Reported measurements

Experiments find that Ag3Al2(AsO4)3 (rhombohedral) has a unit cell of a = 13.232 Å, c = 19.137 Å.